Values from experiment

As measured, Mg (P63/mmc, hcp, 293 to 573 K) is found to have a linear thermal expansion coefficient of 28 10⁻⁶/K.
Mg(OH)2 (hexagonal, in the basal plane, 298 K) was studied experimentally, and its linear thermal expansion coefficient equals 11 10⁻⁶/K.
Mg1.40Fe0.60SiO4 (olivine, natural sample, along c, 293 to 973 K) was studied experimentally, and its linear thermal expansion coefficient equals 13.4 10⁻⁶/K.
Mn3C was studied experimentally, and its linear thermal expansion coefficient equals 7 10⁻⁶/K.
SiO2 (quartz, mean linear coefficient) was studied experimentally, and its linear thermal expansion coefficient equals 12 10⁻⁶/K.
As measured, C (hexagonal, in the basal plane, 293 to 1073 K) is found to have a linear thermal expansion coefficient of 0 10⁻⁶/K.
As measured, Au is found to have a linear thermal expansion coefficient of 13.2 10⁻⁶/K.
As measured, TiC (293 to 2273 K) is found to have a linear thermal expansion coefficient of 10.2 10⁻⁶/K.
As measured, H2O (ice, 273 K) is found to have a linear thermal expansion coefficient of 55.8 10⁻⁶/K.
As measured, B4C is found to have a linear thermal expansion coefficient of 5.09 10⁻⁶/K.
As measured, Cu0.7Zn0.3 is found to have a linear thermal expansion coefficient of 20 10⁻⁶/K.
BeO (substrate material) was studied experimentally, and its linear thermal expansion coefficient equals 6.4 10⁻⁶/K.